Values from experiment

composition & method & unit cell \\
\hline
NaMnF3 (powder, distorted perovskite) & experiment & b = 8.005 Å \\
SrMnO3 (film, pseudocubic, fully strained on SrTiO3 (001)) & experiment & c = 3.78 Å \\
TiSb2 (I4/mcm, C16) & experiment & a = 6.654 Å, c = 5.806 Å \\
Al2CuO4 (cubic) & experiment & a = 8.08 Å \\
Re (P63/mmc, hcp) & experiment & a = 2.762 Å, c = 4.457 Å \\
BC3 (powder, graphitic, turbostratic, doubled c-axis cell) & experiment & c = 13.45 Å \\
I (oC8) & experiment & a = 4.79 Å \\
TaN0.43 (P-31m, powder, β-Ta2N) & experiment & a = 5.285 Å, c = 4.919 Å \\
Mn3Ga5 (tetragonal) & experiment & a = 12.5 Å, c = 25 Å \\
Nd1.1Fe2Co2B4 (298 K) & experiment & a = 7.094 Å \\
ThCl4 (α (tetragonal)) & experiment & a = 6.408 Å, c = 12.924 Å \\
CoZrF6 (R-3, LiSbF6 type, low-temperature form, at or below 273 K) & experiment & c = 13.96 Å \\
MnGa2O4 (Fd-3m, spinel) & experiment & a = 8.461 Å \\
Ca2Mg11(CO3)9(HCO3)4(OH)4(H2O)6 (R32, sergeevite) & experiment & a = 19.01 Å, c = 7.82 Å \\
CuI (F-43m, zinc blende) & experiment & a = 6.047 Å \\
Sm4Si2O7N2 & experiment & a = 7.75 Å, b = 10.6 Å, c = 10.99 Å \\
Ga2Yb (P63/mmc, CaIn2 type) & experiment & a = 4.455 Å, c = 7.199 Å \\
CrB (orthorhombic (ξ)) & experiment & a = 2.95 Å \\
ZnAl2(SO4)4(H2O)22 (dietrichite) & experiment & a = 6.24 Å, b = 24.434 Å, c = 21.379 Å \\
InAlZn7O10 (R-3m, (1,7)-type) & experiment & a = 3.263 Å, c = 72.24 Å \\
Zr (α, hexagonal, α-Zr phase in samples with 0-10 at.% D, 298 K) & experiment & a = 3.227 Å, c = 5.157 Å \\
ThGe2 (I41/amd, α, Cc (ThSi2 type)) & experiment & a = 4.133 Å, c = 14.202 Å \\
K2CuFe(CN)6 (tetragonal) & experiment & a = 9.85 Å, c = 10.5 Å \\
AlN (strain-free bulk) & experiment & a = 3.112 Å \\
PrSrCrO4 (I4/mmm, K2NiF4 type) & experiment & a = 3.836 Å, c = 12.377 Å \\
TbPdIn (P-62m, Fe2P type) & experiment & a = 7.647 Å, c = 3.843 Å \\
NaK5Ba3Al12Si20O64(H2O)20 (merlinoite) & experiment & a = 14.099 Å, b = 14.241 Å, c = 10.08 Å \\
Pa (tetragonal) & experiment & a = 3.945 Å, c = 3.24 Å \\
FeP2 (loellingite, 298 K) & experiment & c = 2.723 Å \\
LiBH4(NH3) (powder) & experiment & b = 4.464 Å, c = 14.342 Å \\
ZrC (Fm-3m, NaCl type) & experiment & a = 4.67 Å \\
KAlSi3O8 (triclinic, intermediate structural state (gamma 89.08 deg), K-exchanged albite) & experiment & a = 8.618 Å, b = 12.981 Å, c = 7.204 Å \\